Measured properties

## GaAs (n-type, CE surface, with Au, 300 K)
Measured results
Schottky barrier for electrons: 0.95 eV

## Si (type-B epitaxial interface, with NiSi2)
Measured results
Schottky barrier for electrons: 0.78 eV

## SiO2 (amorphous, film, with Au)
Measured results
Schottky barrier for electrons: 4.1 eV

## ZnO ((000-1) face, O-polar, ideality factor 1.00, with Pt)
Measured results
Schottky barrier for electrons: 0.39 eV